Reported measurements

[lab-measured] Ba0.917Ca0.083TiO3 (ceramic, tetragonal perovskite, poled, clamped (constant strain), along perpendicular to poling axis): static permittivity = 1000